The valence and conduction bands of copper(II) selenite are separated by 3.9 eV. Niobium diselenide (NbSe2) is a metal, with no forbidden gap. AgAlGeSe4 is characterized by a forbidden gap of approximately 2.02 eV. Ba2BiInSe5 is known to have a forbidden gap of 1.4 eV.